Experimental results

compound	elastic constant C12 (measured) [GPa]
ZnO (hexagonal, 298 K)	121.1
GaAs (cubic)	53.2